Experimental results

- Co (mean value, about room temperature to 100 C): heat capacity (measured) 26.4 J/(mol K)
- TiF4 (298 K): heat capacity (measured) 114.27 J/(mol K)
- Si (polycrystal, polysilicon): heat capacity (measured) 19.7 J/(mol K)
- MoSi2 (300 K): heat capacity (measured) 64.14 J/(mol K)
- Au (298 K): heat capacity (measured) 25.7 J/(mol K)
- TiN (Fm-3m, rock salt): heat capacity (measured) 36.2 J/(mol K)
- K2O2 (298 K): heat capacity (measured) 99 J/(mol K)
- NH4CO2NH2 (298 K): heat capacity (measured) 131.8 J/(mol K)